Reported measurements

MgS (cF8) by measurement -> unit cell a = 5.19 Å
Tb3InN (cubic) by measurement -> unit cell a = 4.81 Å